Laboratory data

By experiment, one obtains for Co90Fe10 (1081 K to Curie temperature, for Fe) an activation energy of diffusion of 279.3 kJ/mol.
Measurements on Zr (polycrystal, α, for Be, 933 to 1120 K) yield an activation energy of diffusion of 133.6 kJ/mol.
By experiment, one obtains for AlLi (polycrystal, for Li, 300 to 473 K) an activation energy of diffusion of 10.9 kJ/mol.
Measurements on AgCl (for Ag) yield an activation energy of diffusion of 85.9 kJ/mol.
By experiment, one obtains for Ag0.9868Pb0.0132 (polycrystal, for Pb, 973 to 1073 K) an activation energy of diffusion of 161.2 kJ/mol.
By experiment, one obtains for Pb (polycrystal, for Pb, 479 to 596 K) an activation energy of diffusion of 109.1 kJ/mol.
By experiment, one obtains for Pd (for Pd, 1333 to 1773 K) an activation energy of diffusion of 266.3 kJ/mol.
By experiment, one obtains for Fe (α, for C) an activation energy of diffusion of 84.2 kJ/mol.
By experiment, one obtains for Ti (interstitial O in presence of impurities, anelastic relaxation peak, 2 at.% O, for O, 723 K) an activation energy of diffusion of 200.8 kJ/mol.
Measurements on Fe (Im-3m, α, bcc, paramagnetic range, for W) yield an activation energy of diffusion of 230.7 kJ/mol.
Measurements on C (graphite, protium, absence of trapping, for H) yield an activation energy of diffusion of 270 kJ/mol.
Measurements on Ag0.874In0.126 (for Ag, 773 to 1173 K) yield an activation energy of diffusion of 156.6 kJ/mol.
Measurements on Au0.51Cd0.49 (for Au, 713 to 823 K) yield an activation energy of diffusion of 125.6 kJ/mol.
By experiment, one obtains for Nb (polycrystal, for Fe, 1663 to 2373 K) an activation energy of diffusion of 325.3 kJ/mol.
Measurements on Zr0.9836Fe0.0164 (polycrystal, for Zr, 1196 to 1520 K) yield an activation energy of diffusion of 145.97 kJ/mol.
By experiment, one obtains for Zn (for Cd, 498 to 689 K) an activation energy of diffusion of 86 kJ/mol.